Values from experiment

- LiNbO3: density (measured) 4.63 g/cm³
- KCoF3 (perovskite): density (measured) 3.82 g/cm³
- InSb (298 K): density (measured) 5.775 g/cm³
- B2O3 (B2O3-II): density (measured) 3.11 g/cm³
- AuSn4 (specific gravity of alloy at this composition, 297.8 K): density (measured) 8.931 g/cm³
- BaBr2 (298 K): density (measured) 4.8 g/cm³
- NbAl3: density (measured) 4.57 g/cm³
- PbAl3(PO4)2(OH)5(H2O) (plumbogummite): density (measured) 4.01 g/cm³
- MgAl2(PO4)2(OH)2 (P21/c, lazulite, specific gravity): density (measured) 3.12 g/cm³
- Se: density (measured) 4.7 g/cm³
- PoCl2 (orthorhombic, calculated from X-ray cell): density (measured) 6.5 g/cm³
- Mn3O4 (hausmannite): density (measured) 4.8 g/cm³
- NaBa4Ge3S10Cl (hexagonal, calculated from X-ray cell): density (measured) 3.823 g/cm³
- CaSO4 (anhydrite): density (measured) 2.93 g/cm³
- La2ZrS5: density (measured) 5.065 g/cm³
- Ba2Co2Fe12O22 (R-3m, Y-type hexaferrite): density (measured) 5.4 g/cm³
- CaSO4 (orthorhombic): density (measured) 3 g/cm³
- Al2O3 (whisker): density (measured) 3.96 g/cm³
- Be3Al2Si6O18 (beryl, hydrothermal synthetic emerald): density (measured) 2.68 g/cm³
- (NH4)2SO4 (Pnma, mascagnite, calculated from X-ray cell): density (measured) 1.795 g/cm³
- NbI5: density (measured) 5.32 g/cm³
- Mo2C (hexagonal): density (measured) 9.2 g/cm³
- CaFe3O(Si2O7)(OH) (ilvaite, monoclinic): density (measured) 4 g/cm³
- SiO2 (α-cristobalite): density (measured) 2.3 g/cm³